Values from experiment

Q: What unit cell has been measured for Li3AlN2?
A: a = 9.427 Å.

Task: give the experimental result for Li2In2SiS6 (monoclinic).
Answer: unit cell a = 12.074 Å, b = 7.022 Å, c = 12.08 Å

Task: give the experimental result for NpI3 (PuBr3 type).
Answer: unit cell a = 4.3 Å, b = 14.03 Å, c = 9.95 Å

Q: What unit cell has been measured for (Tl0.96Pb0.04)Sr2CuO4.65 (powder, orthorhombic 1201)?
A: a = 3.674 Å, b = 3.769 Å, c = 8.969 Å.

Task: give the experimental result for Bi3.25Sm0.75Ti3O12 (powder, orthorhombic).
Answer: unit cell a = 5.395 Å, b = 5.406 Å, c = 32.8 Å

Task: give the experimental result for DyNiSn2 (LuNiSn2 type).
Answer: unit cell a = 16.029 Å, b = 4.415 Å, c = 14.556 Å

Task: give the experimental result for LuB6 (cubic, CsCl type).
Answer: unit cell a = 4.11 Å

Task: give the experimental result for HgGa2Se4 (tetragonal).
Answer: unit cell c = 10.76 Å